Experimental results

La6(BN3)O6 (orthorhombic) was studied experimentally, and its unit cell equals a = 3.67 Å, b = 25.09 Å, c = 11.01 Å. As measured, Mg3Sb2 (P-3m1, La2O3 type) is found to have a unit cell of a = 4.58 Å, c = 7.24 Å. Cs2NaFeF6 (Fm-3m, cubic elpasolite, high-pressure form) was studied experimentally, and its unit cell equals a = 8.74 Å. FeF3 (R-3c, VF3 type) was studied experimentally, and its unit cell equals a = 5.2 Å, c = 13.33 Å. As measured, NbH2 (Fm-3m, fluorite) is found to have a unit cell of a = 4.56 Å. As measured, Cu5Cd8 (gamma brass type) is found to have a unit cell of a = 9.66 Å. SeCl4 (β) was studied experimentally, and its unit cell equals a = 16.55 Å, b = 9.81 Å, c = 15.03 Å. As measured, ZrTe2 (P-3m1, CdI2 type) is found to have a unit cell of a = 3.95 Å. PrCaGa3O7 (P-421m, powder, gehlenite type) was studied experimentally, and its unit cell equals a = 7.92 Å, c = 5.24 Å. UAl2 (Fd-3m, MgCu2 type, argon-arc melted, remelted and homogenized) was studied experimentally, and its unit cell equals a = 7.76 Å. As measured, Ce2Si2O7 (powder, orthorhombic P212121) is found to have a unit cell of a = 5.4 Å, b = 13.05 Å, c = 8.73 Å. As measured, SiC (P63mc, 2H wurtzite) is found to have a unit cell of a = 3.08 Å, c = 5.05 Å. As measured, Rb2HfF6 (P-3m1, powder, hexagonal) is found to have a unit cell of a = 6.14 Å, c = 4.82 Å. KF was studied experimentally, and its unit cell equals a = 5.33 Å. Co2ZrAl (Heusler) was studied experimentally, and its unit cell equals a = 6.08 Å. KIO2F2 (orthorhombic) was studied experimentally, and its unit cell equals a = 8.38 Å, c = 8.41 Å. Ag2S (argentite) was studied experimentally, and its unit cell equals a = 4.88 Å. Sc5Ir4Si10 (P4/mbm, Sc5Co4Si10 type) was studied experimentally, and its unit cell equals a = 12.32 Å, c = 4.08 Å. Cr2CdS4 (spinel) was studied experimentally, and its unit cell equals a = 10.21 Å. As measured, RbFeGe3O8 (high sanidine, 298 K) is found to have a unit cell of a = 9.2 Å, b = 13.7 Å, c = 7.56 Å. (TaSe4)2I (I422) was studied experimentally, and its unit cell equals a = 9.53 Å, c = 12.76 Å. As measured, VC0.47 (hexagonal close-packed L'3) is found to have a unit cell of a = 2.89 Å, c = 4.57 Å. As measured, Al4C3 is found to have a unit cell of a = 3.33 Å, c = 24.94 Å. As measured, InN (hexagonal) is found to have a unit cell of a = 3.54 Å, c = 5.71 Å. Fe2CoO4 (Fd-3m, spinel) was studied experimentally, and its unit cell equals a = 8.41 Å. As measured, Ag3O (P-31m) is found to have a unit cell of a = 5.32 Å, c = 4.95 Å. CrO2 (SnO2 type) was studied experimentally, and its unit cell equals a = 4.42 Å, c = 2.92 Å. LaB6 (77 K) was studied experimentally, and its unit cell equals a = 4.15 Å. As measured, ZnSe (cubic, 300 K) is found to have a unit cell of a = 5.67 Å. YbMnO3 (orthorhombic perovskite (high-pressure phase), quenched from high pressure) was studied experimentally, and its unit cell equals b = 5.8 Å. As measured, OsSbSe (arsenopyrite type, 298 K) is found to have a unit cell of c = 6.42 Å. MgAl2(PO4)2(OH)2 (lazulite) was studied experimentally, and its unit cell equals a = 7.23 Å, b = 7.28 Å, c = 7.14 Å.